Values from experiment

According to lab measurements, In (atomisation enthalpy at 300 K, 300 K) has a cohesive energy of 57 kcal/mol.